Values from experiment

## SN (along b, 298 K)
Measured results
plasma energy: 6.9 eV

## Au (Fm-3m, fcc)
Measured results
plasma energy: 9.03 eV

## SN (approximate, strongly damped edge, fibrous crystal, along perpendicular to b, 298 K)
Measured results
plasma energy: 2.4 eV

## Ag
Measured results
plasma energy: 9 eV

## Au (Drude fit to measurements, epsilon infinity taken as 1)
Measured results
plasma energy: 9.02 eV

## Ag
Measured results
plasma energy: 8.88 eV

## Al (Drude parameter)
Measured results
plasma energy: 14.76 eV

## Au (Drude fit to measured dielectric function)
Measured results
plasma energy: 9.06 eV

## K0.30MoO3 (metallic phase above Peierls transition, along b, 300 K)
Measured results
plasma energy: 2.7 eV

## TiN1.1 (film, unscreened; 100 nm film deposited at room temperature, -40 V bias; x approximate)
Measured results
plasma energy: 5 eV

## Cu
Measured results
plasma energy: 8.9 eV

## Mo (from infrared Drude fit)
Measured results
plasma energy: 5.78 eV

## Cu (Drude, interband term separate)
Measured results
plasma energy: 8.8 eV

## KHgC4 (stage 1, in the basal plane)
Measured results
plasma energy: 5.1 eV

## WSi2 (along c)
Measured results
plasma energy: 1.8 eV

## Cu
Measured results
plasma energy: 9.3 eV

## Au2Pb (total of two Drude terms, temperature-averaged)
Measured results
plasma energy: 3.9 eV